Values from experiment

| compound | longitudinal speed of sound [km/s], experimental |
|---|---|
| TlBr (along [111], 293 K) | 2.07 |
| Ni (polycrystal, fcc) | 5.821 |
| GaAs (F-43m, zincblende, along [100], 300 K) | 4.73 |
| CaTiO3 (perovskite, isotropic average from elastic moduli, 298 K) | 8.84 |
| KBr (298 K) | 3.08 |
| Al2O3 (sapphire, along about 58 deg to c) | 10.9 |
| Mg (polycrystal, drawn and annealed) | 5.77 |
| Cr | 6.6 |
| CaGeO3 (perovskite) | 8.15 |
| Y | 4.3 |
| Co (293 K) | 5.88 |
| SrSO4 (celestite, isotropic polycrystalline average) | 5.02 |
| Cu (polycrystal, 293 K) | 4.7 |
| Al2O3 (sapphire) | 10.86 |
| TiO2 (P42/mnm, rutile, 293 K) | 8.72 |
| NaCl (rock salt, along [100]) | 4.78 |
| Ag (along [110], 293 K) | 3.79 |
| Nd3Ga5O12 (Ia-3d, garnet, cubic, Hill average of single-crystal constants, 293 K) | 6.487 |
| Zn (isotropic) | 4.2 |
| MgSiO3 (orthorhombic perovskite, Hill average from single-crystal moduli) | 10.94 |
| SiC (macroscopically isotropic) | 12.5 |
| SmAlO3 (polycrystal, perovskite structure) | 6.74 |
| PbCO3 (along [001]) | 2.95 |
| KI (along [111], 293 K) | 2.33 |